Experimental results

formula & method & melting point [°C] \\
\hline
SrCO3 (hexagonal high-temperature phase) & experiment & 1497 \\
CeGa (incongruent) & experiment & 955 \\
KReO4 & experiment & 550 \\
Cs3Er2I9 & experiment & 667 \\
W & experiment & 3416 \\
MgCu2 (Fd-3m, C15) & experiment & 819 \\
SO2F2 & experiment & -137 \\
CaAl12O19 (hibonite, incongruent) & experiment & 1870 \\
LiLuF4 (I41/a, scheelite) & experiment & 852 \\
WC (WC type) & experiment & 2720 \\
Pb (Fm-3m, fcc) & experiment & 327.5 \\
ZnTe (under 0.64 atm vapour pressure) & experiment & 1295 \\
H2O2 (solid) & experiment & 2 \\
TaC (cubic, listed as melting or decomposition) & experiment & 3900 \\
Cd0.6Cu0.4 (δ) & experiment & 562 \\
Cr23C6 (complex cubic) & experiment & 1580 \\